| composition | unit cell, experimental |
|---|---|
| TaBr4 (powder, orthorhombic cell, Z = 4) | b = 9.3 Å, c = 7.21 Å |
| Rh2MnAl (B2 (disordered Heusler), doubled cell, 2a of the B2 cell) | a = 6.005 Å |
| RhF3 (DO12) | a = 4.89 Å, c = 13.65 Å |
| ThS2 (orthorhombic) | a = 4.268 Å, b = 7.264 Å, c = 8.617 Å |
| SnSe (Pnma) | a = 11.49 Å |
| TiTe2 (P-3m1, CdI2 type) | a = 3.76 Å |
| PrFe2Ge2 (I4/mmm, powder, ThCr2Si2 type) | a = 4.055 Å, c = 10.524 Å |
| Li3Au (Fm-3m, Fe3Al type (D0_3)) | a = 6.302 Å |
| SrFeO2.875 (powder, orthorhombic cell, Immm) | a = 10.919 Å, b = 10.904 Å, c = 7.685 Å |
| K3C60 (Fm-3m, powder, fcc) | a = 14.253 Å |
| NaAu(CN)2 (P-31c) | a = 7.2 Å, c = 17.8 Å |
| Ca0.75Cd0.25CO3 (R-3c, G0_1 (calcite type)) | a = 4.97 Å, c = 16.83 Å |
| NH4Cl (powder, solid, cubic, 298 K) | a = 3.876 Å |
| SnS (film, orthorhombic, vacuum evaporated, Sn:S = 1:0.84) | a = 4.317 Å, c = 3.981 Å |
| YBa2Cu3O6.1 (polycrystal, tetragonal) | a = 3.859 Å, c = 11.836 Å |
| BaAl1.7Si0.3O3.7N0.3 (P63, powder, hexagonal) | c = 8.801 Å |
| FeSe2 (marcasite type (ferroselite), 298 K) | b = 5.785 Å |
| LaFeAsO (P4/nmm, ZrCuSiAs type) | a = 4.035 Å, c = 8.74 Å |
| La3Co2B2N3 (tetragonal) | a = 3.715 Å, c = 20.399 Å |
| Mg0.75Fe0.20Na0.03Ca0.02Mn0.01SiO3 (bridgmanite, orthorhombic perovskite, natural grains in shocked meteorite, Pnma setting) | a = 5.02 Å, b = 6.9 Å, c = 4.81 Å |
| Pu (Fm-3m, δ (ccp), 593 K) | a = 4.638 Å |
| CaAl2Si2O8 (anorthite) | a = 8.184 Å, b = 12.865 Å, c = 14.15 Å |
| Al70.2Ni15.1Co14.7 (decagonal quasicrystal, type I superstructure, rounded period along tenfold axis, along c) | c = 8 Å |
| PuAl4 (UAl4 type) | b = 6.26 Å |
| C (P63mc, graphite, hexagonal graphite) | a = 2.461 Å, c = 6.708 Å |
| HfO2 (basic crystalline phase) | a = 5.116 Å, b = 5.172 Å, c = 5.294 Å |
| CoP1.5As1.5 (powder, skutterudite, as-synthesized, 298 K) | a = 7.965 Å |
| Eu1.81Ce0.19Cu0.99Fe0.01O4 (I4/mmm, polycrystal, T' (tetragonal)) | a = 3.907 Å, c = 11.851 Å |
| NiAs (P63/mmc, NiAs type, 298 K) | a = 3.619 Å, c = 5.034 Å |
| Zr5Sb3Ni (P63/mcm, Hf5Sn3Cu type) | a = 8.53 Å, c = 5.773 Å |
| FeOHSO4 (powder, 4.2 K) | a = 7.28 Å |
| (VO)Si(PO4)2 (P4/ncc) | a = 8.747 Å, c = 8.167 Å |